Nb2Se9 (P-1, triclinic, shortest of several Nb-Se distances, for Nb-Se) | measured | bond length 2.6 Å
LuNb6Cl18 (mean within Nb6 cluster, for Nb-Nb) | measured | bond length 3 Å
RbMnCl3(H2O)2 (Pcca, α, for Mn-O) | measured | bond length 2.1 Å
CsCu2Cl3 (shortest Cu-Cl bond, for Cu-Cl) | measured | bond length 2.4 Å
CsH (for Cs-H) | measured | bond length 3.2 Å
Pb2O3 (monoclinic, Pb(II)-O, shortest, for Pb-O) | measured | bond length 2.3 Å
SnFPO3 (mean, 3-coordinate Sn, for Sn-O) | measured | bond length 2.1 Å
Cr2ZnO4 (Fd-3m, spinel, for Zn-O) | measured | bond length 1.9 Å
BeO (four-coordinate structure, for Be-O) | measured | bond length 1.6 Å
Mg2SiO4 (Pnma, olivine, mean, octahedral site A(1); natural crystal, about 10% Fe, for Mg-O) | measured | bond length 2.1 Å
CuAgSe (eucairite, for Ag-Ag) | measured | bond length 3 Å
BaCu2Si2O7 (Pnma, shortest of several, for Ba-O) | measured | bond length 2.7 Å
AuSe (C2/m, β, Au(I) site, for Au-Se) | measured | bond length 2.4 Å
CeB6 (for Ce-B, 230 K) | measured | bond length 3 Å
B (tetragonal, for B-B, 298 K) | measured | bond length 1.8 Å
Ba(N3)2 (first azide ion, other bond, for N-N) | measured | bond length 1.2 Å
LiI (for Li-I) | measured | bond length 3 Å
N3P3Br6 (ring bond, for P-N) | measured | bond length 1.6 Å
H2O (P63/mmc, ice Ih, three neighbours within the sheets, for O-O) | measured | bond length 2.8 Å
CdMnO3 (perovskite, for Mn-O) | measured | bond length 1.9 Å
Ba2BiInSe5 (Cmc21, shortest Bi-Se bond, to apical Se3, for Bi-Se) | measured | bond length 2.7 Å
CsI (CsCl type, for Cs-I) | measured | bond length 4 Å
ICl3 (bridging bond in planar I2Cl6 dimer, for I-Cl) | measured | bond length 2.7 Å
(SeCl3)(AlCl4) (P-1, triclinic, mean, second AlCl4 unit, for Al-Cl) | measured | bond length 2.1 Å
Mg2SiO4 (Fd-3m, γ, spinel type (ringwoodite), for Mg-O) | measured | bond length 2.1 Å
Ru (P63/mmc, hcp, between adjacent layers, for Ru-Ru) | measured | bond length 2.6 Å
Ta4SiTe4 (Pbam, shorter of two, for Si-Si) | measured | bond length 2.4 Å
RuP4 (P-1, triclinic, average, P atoms with two P neighbours, for P-P) | measured | bond length 2.2 Å
Ca5(SiO4)2(OH)2 (calcium chondrodite, average over silicate tetrahedra, for Si-O) | measured | bond length 1.6 Å
SrBe3O4 (Be(1)-O(2) bond, for Be-O) | measured | bond length 1.7 Å
Li (Fm-3m, fcc, for Li-Li, 78 K) | measured | bond length 3.1 Å
BaF2 (for Ba-F) | measured | bond length 2.7 Å